Measured properties

In the laboratory, Al2SiO5 (sillimanite, mean over the principal directions) shows a refractive index of 1.67. In the laboratory, Pr(NO3)3 (at 589 nm) shows a refractive index of 1.59. According to lab measurements, Cr2O3 (trigonal, in the basal plane) has a refractive index of 2.5. In the laboratory, NH4H2PO4 (visible, at 590 or 630 nm, along c) shows a refractive index of 1.48. According to lab measurements, MgAl2O4 (Fd-3m, at 589 nm, spinel, natural, pink) has a refractive index of 1.7155. According to lab measurements, SiO2 (amorphous, at 225.4 nm, fused silica) has a refractive index of 1.52. In the laboratory, Cu (film, at 600 nm) shows a refractive index of 0.19. According to lab measurements, RbH2AsO4 (at 694.3 nm, in the basal plane) has a refractive index of 1.5543. According to lab measurements, AgGaS2 (at 500 nm, in the basal plane) has a refractive index of 2.686. In the laboratory, SiO2 (at 589 nm, α-tridymite, greatest principal value) shows a refractive index of 1.481. According to lab measurements, TiO2 (film, at 589 nm, 298 K) has a refractive index of 2.6. In the laboratory, MgAl2O4 (Fd-3m, spinel, red or pink natural stone) shows a refractive index of 1.72. According to lab measurements, Na2Si2O5 (at 589 nm, least principal value) has a refractive index of 1.5. According to lab measurements, Be3Al2Si6O18 (P6/mcc, at 589 nm, beryl, natural, most common value, along c) has a refractive index of 1.568. According to lab measurements, ZnS (P63mc, at 360 nm, wurtzite, in the basal plane) has a refractive index of 2.705. In the laboratory, Au (film, at 200 nm) shows a refractive index of 1.427.